Values from experiment

Task: give the experimental result for W5Si3 (I4/mcm, W5Si3 type).
Answer: density 14.54 g/cm³

Q: What density has been measured for Cu(IO3)2 (monoclinic, 288 K)?
A: 5.241 g/cm³.

Q: What density has been measured for VB (specific gravity)?
A: 5.6 g/cm³.

Q: What density has been measured for Ce2O3 (trigonal)?
A: 6.86 g/cm³.

Q: What density has been measured for Mn(ICl4)2(H2O)8 (263 K)?
A: 2.416 g/cm³.

Task: give the experimental result for V3Si (298 K).
Answer: density 5.7 g/cm³

Task: give the experimental result for Ca4MnFe4(PO4)6(OH)4(H2O)12 (zodacite, calculated from X-ray cell).
Answer: density 2.65 g/cm³

Task: give the experimental result for KAlSi2O6 (leucite (tetragonal)).
Answer: density 2.47 g/cm³

Task: give the experimental result for UO2Cl2 (Pnma).
Answer: density 5.28 g/cm³

Q: What density has been measured for C (graphite, given as specific gravity)?
A: 2.23 g/cm³.

Task: give the experimental result for Ba1.6PCl0.2 (I-43d, anti-Th3P4 type).
Answer: density 4.58 g/cm³

Q: What density has been measured for Ag2S (argentite (Ag2S II, cubic), 462 K)?
A: 7.125 g/cm³.

Q: What density has been measured for Na4SiO4 (β (low temperature))?
A: 2.58 g/cm³.

Task: give the experimental result for Pa (body-centred tetragonal, 293 K).
Answer: density 15.37 g/cm³

Task: give the experimental result for Mg4Al4Si2O10(OH)8 (amesite).
Answer: density 2.71 g/cm³

Task: give the experimental result for Cr (X-ray density from lattice parameter).
Answer: density 7.2 g/cm³

Task: give the experimental result for TiO2 (rutile, specific gravity).
Answer: density 4.26 g/cm³

Task: give the experimental result for PuBr3.
Answer: density 6.83 g/cm³

Q: What density has been measured for MgCO3(H2O)5 (P21/m, lansfordite)?
A: 1.69 g/cm³.

Task: give the experimental result for Cu0.706Zn0.294 (293 K).
Answer: density 8.5 g/cm³

Task: give the experimental result for CdGaF5(H2O)7 (298 K).
Answer: density 2.79 g/cm³

Task: give the experimental result for SiC (moissanite, synthetic, specific gravity).
Answer: density 3.2 g/cm³

Task: give the experimental result for NaBH4 (face-centred cubic).
Answer: density 1.074 g/cm³

Q: What density has been measured for Cr2AlC (211 MAX phase)?
A: 5.24 g/cm³.